Laboratory data

Task: give the experimental result for MnO (at 589 nm, cubic).
Answer: refractive index 2.2

Task: give the experimental result for KMgCl3(H2O)6 (at 589 nm, carnallite, middle principal value).
Answer: refractive index 1.5

Task: give the experimental result for CaMgSiO4 (at 589 nm, monticellite, single mean value for anisotropic crystal).
Answer: refractive index 1.6

Task: give the experimental result for S (at 589 nm, biaxial sulfur, middle principal value).
Answer: refractive index 2

Q: What refractive index has been measured for Ca3Al2(SiO4)3 (Ia-3d, at 589 nm, grossular, synthetic)?
A: 1.7.

Q: What refractive index has been measured for K2Mg(SO4)2(H2O)6 (at 589 nm, Tutton's salt, least principal value)?
A: 1.5.

Task: give the experimental result for Fe3Al2Si3O12 (Ia-3d, at 589 nm, almandine).
Answer: refractive index 1.8

Q: What refractive index has been measured for Al2SiO4F2 (at 589 nm, topaz, least principal value)?
A: 1.6.

Q: What refractive index has been measured for CeO2 (film, at 550 nm)?
A: 2.2.

Task: give the experimental result for Sr2B11O16(OH)5(H2O) (at 589 nm, veatchite, middle principal value).
Answer: refractive index 1.6

Q: What refractive index has been measured for Cu (at 950 nm, 293 K)?
A: 0.13.

Task: give the experimental result for HoOF (at 589 nm).
Answer: refractive index 1.8

Q: What refractive index has been measured for AlAsO4 (at 589 nm, alarsite, in the basal plane)?
A: 1.6.

Q: What refractive index has been measured for Be3Al2Si6O18 (at 589 nm, beryl, synthetic emerald with 2% Cr2O3, in the basal plane)?
A: 1.6.

Task: give the experimental result for Ba2NaNb5O15 (Cmm2, at 532.1 nm, orthorhombic tungsten bronze, greatest principal value, 303 K).
Answer: refractive index 2.4

Q: What refractive index has been measured for BaSO4 (Pnma, at 687 nm, baryte, greatest principal value, 291 K)?
A: 1.6.

Task: give the experimental result for CaF2 (at 4300 nm).
Answer: refractive index 1.4

Task: give the experimental result for Tl2Co(SeO4)2(H2O)6 (at 589 nm, middle principal value).
Answer: refractive index 1.7

Task: give the experimental result for Gd(BrO3)3(H2O)9 (at 589 nm, hexagonal, along c).
Answer: refractive index 1.6

Q: What refractive index has been measured for TiO2 (P42/mnm, rutile)?
A: 2.8.

Task: give the experimental result for Ca2B6O11(H2O)5 (at 589 nm, colemanite, birefringent, single value).
Answer: refractive index 1.6

Q: What refractive index has been measured for CaAl2Si7O18(H2O)7 (at 589 nm, stilbite, mineral, anisotropic)?
A: 1.5.

Q: What refractive index has been measured for NaPO3 (at 589 nm, middle principal value)?
A: 1.5.

Task: give the experimental result for KH2PO4 (at 1529.53 nm, relative to air, along c, 298 K).
Answer: refractive index 1.5